| formula | refractive index, measured |
|---|---|
| CaSi5Al2O14(H2O)4 (at 589 nm, epistilbite, greatest principal value) | 1.519 |
| Pb3(PO4)2 (at 589 nm, along c) | 1.9364 |
| (CdSO4)3(H2O)8 (yellow light, middle principal value) | 1.565 |
| ZnO (P63mc, wurtzite, far infrared, below TO phonon (static), in the basal plane, 298 K) | 2.8 |
| PbWO4 (tetragonal) | 2.16 |
| MgCO3 (R-3c, at 589 nm, magnesite, in the basal plane) | 1.717 |
| NH4H2AsO4 (I-42d, at 486 nm, tetragonal, along c) | 1.5296 |
| Na3Fe(SO4)3(H2O)3 (P-3, at 589 nm, ferrinatrite, along c) | 1.61 |
| Mg2SiO4 (forsterite, yellow light, middle principal value) | 1.659 |
| NH4Al(SO4)2(H2O)12 (Pa-3, at 656 nm) | 1.4569 |
| ZnS (at 633 nm, cubic, bulk) | 2.35 |
| SiO2 (at 589 nm, low-temperature cristobalite, mean index) | 1.485 |
| GaSb (F-43m, sphalerite) | 3.7 |
| BN (hexagonal, wavelength between 540 and 590 nm, along c) | 1.66 |
| NiSiF6(H2O)6 (at 589 nm, middle principal value) | 1.391 |
| B2O3 (amorphous, at 589 nm, glass quenched from equilibrium at 583.5 K, 298 K) | 1.4534 |
| KNa2Al4(B2O5)3Cl3(H2O)13 (at 589 nm, satimolite, greatest principal value) | 1.553 |
| Ge (film, infrared) | 4 |
| BeSeO4(H2O)4 (at 589 nm, middle principal value) | 1.5007 |
| (NH4)2Cd(NH3)2(H2O)2(SO4)2 (at 589 nm, middle principal value) | 1.491 |
| CdSe (at 1013.9 nm, hexagonal, along c) | 2.5677 |
| MgF2 (film, nominal value for optical coatings) | 1.38 |
| NH4H2PO4 (at 589 nm, in the basal plane) | 1.522 |
| MgGa2O4 (Fd-3m, at 600 nm, spinel) | 1.88 |